Measured properties

In the laboratory, Ti0.766Mo0.234 (300 K) shows a resistivity of 97 μΩ cm.